Sr2SiO4 (298 K) by measurement -> formation enthalpy -2270.5 kJ/mol
Sb2O3 (298 K) by measurement -> formation enthalpy -690.2 kJ/mol
MoB2 (hexagonal, 298 K) by measurement -> formation enthalpy -96.3 kJ/mol
Hg2Cl2 (298 K) by measurement -> formation enthalpy -265.4 kJ/mol
AsI3 (R-3, D0_5, trigonal, 298 K) by measurement -> formation enthalpy -58.2 kJ/mol
CsH (Fm-3m, NaCl type, 298 K) by measurement -> formation enthalpy -49.9 kJ/mol
CaCl2 (hydrophilite, 298.15 K) by measurement -> formation enthalpy -795.8 kJ/mol
Na2O (γ, 298.15 K) by measurement -> formation enthalpy -417.98 kJ/mol
BeAl2O4 (orthorhombic) by measurement -> formation enthalpy -2299 kJ/mol
Al2O3 (corundum, 298 K) by measurement -> formation enthalpy -1675 kJ/mol
CuO by measurement -> formation enthalpy -160 kJ/mol
NaH (Fm-3m, rock-salt) by measurement -> formation enthalpy -59.6 kJ/mol
UO2.25 (orthorhombic, 298 K) by measurement -> formation enthalpy -1131 kJ/mol
ZrSi (298 K) by measurement -> formation enthalpy -155 kJ/mol
Ca2Pb by measurement -> formation enthalpy -215.6 kJ/mol
YH2 (cubic, 298 K) by measurement -> formation enthalpy -221.8 kJ/mol
OsP2 (orthorhombic, 298 K) by measurement -> formation enthalpy -152.3 kJ/mol
PtS (tetragonal, 298 K) by measurement -> formation enthalpy -83.1 kJ/mol
HfC (cubic, 298 K) by measurement -> formation enthalpy -225.9 kJ/mol
KH (fcc) by measurement -> formation enthalpy -57.7 kJ/mol
SiO2 (α-quartz, 298 K) by measurement -> formation enthalpy -911.5 kJ/mol
LiH (Fm-3m, rock-salt) by measurement -> formation enthalpy -91.23 kJ/mol
LiNO3 (298 K) by measurement -> formation enthalpy -482.33 kJ/mol
WO3 (298 K) by measurement -> formation enthalpy -841 kJ/mol